formula & method & optical gap [eV] \\
\hline
Cu2ZnSnSe4 (film, optical absorption) & experiment & 1.0 \\